Reported measurements

- Fe3O4 (film, 9.6e+21 carriers per cm³, effective, 40 nm patterned epitaxial film, slope at 30 T, Hall, 242 K): electron mobility (measured) 0.057 cm²/(V s)
- In2O3 (film, 4.7e+20 carriers per cm³, thermally evaporated, degenerate n-type): electron mobility (measured) 74 cm²/(V s)
- InAs (bulk, approximate value, 300 K): electron mobility (measured) 33000 cm²/(V s)
- In2O3 (film, 1.8e+20 carriers per cm³, H-doped, ALD at 100 C, postcrystallized at 150-200 C): electron mobility (measured) 138 cm²/(V s)
- GaN (1.2e+17 carriers per cm³, hexagonal, n-type, Hall): electron mobility (measured) 470 cm²/(V s)
- InN: electron mobility (measured) 3200 cm²/(V s)
- HgI2 (along c, drift, 298 K): electron mobility (measured) 100 cm²/(V s)
- Se (293 K): electron mobility (measured) 2 cm²/(V s)
- Ge0.07GaN (P63mc, film, 1.6e+16 carriers per cm³, wurtzite, n-type, sputtered at 100 C, N-deficient, Hall): electron mobility (measured) 33 cm²/(V s)
- InSb (1.2e+14 carriers per cm³, n-type, 77 K): electron mobility (measured) 350000 cm²/(V s)
- ZnO (average over anisotropy, Hall, 300 K): electron mobility (measured) 200 cm²/(V s)
- Ga2O3 (C2/m, film, 8e+19 carriers per cm³, β, Si-doped, PLD on (001), mixed orientation, degraded structure, Hall): electron mobility (measured) 5 cm²/(V s)
- GaN (film, PAMBE layer on MOCVD template, dislocation density 5e8 cm-2): electron mobility (measured) 1190 cm²/(V s)
- SiC (4H, 300 K): electron mobility (measured) 800 cm²/(V s)
- ZnO (film, 1e+21 carriers per cm³, Al-doped, 4.6 at.%, deposited at 250 C): electron mobility (measured) 6 cm²/(V s)
- GaAs (maximum value, 300 K): electron mobility (measured) 8500 cm²/(V s)